{"formula": "Ta5Si3", "source": "measured", "melting point [°C]": 2500}
{"formula": "BCl3", "source": "measured", "melting point [°C]": -107.2}
{"formula": "U (γ, bcc)", "source": "measured", "melting point [°C]": 1132}
{"formula": "V3Si (Pm-3n, A15, congruent, at 24.5 at.% Si)", "source": "measured", "melting point [°C]": 1925}
{"formula": "Ta2C (β, hexagonal, incongruent (peritectic))", "source": "measured", "melting point [°C]": 3500}
{"formula": "SrS (cubic)", "source": "measured", "melting point [°C]": 2227}
{"formula": "CdCl2 (hexagonal)", "source": "measured", "melting point [°C]": 570}
{"formula": "KBe2Cl5", "source": "measured", "melting point [°C]": 398}
{"formula": "Tl3CrF6 (α)", "source": "measured", "melting point [°C]": 785}
{"formula": "KYF4 (P31, trigonal)", "source": "measured", "melting point [°C]": 800}
{"formula": "NaOH", "source": "measured", "melting point [°C]": 321}
{"formula": "O2 (cubic)", "source": "measured", "melting point [°C]": -218.7}
{"formula": "Ni0.55Pd0.45 (congruent minimum of the solid solution)", "source": "measured", "melting point [°C]": 1237}
{"formula": "Y3Al5O12 (Ia-3d, garnet)", "source": "measured", "melting point [°C]": 1940}
{"formula": "SnF2", "source": "measured", "melting point [°C]": 213}
{"formula": "P4O6S4", "source": "measured", "melting point [°C]": 102}